Measured properties

By experiment, one obtains for Ag0.987Pb0.013 (for Ag) an activation energy of diffusion of 43 kcal/mol.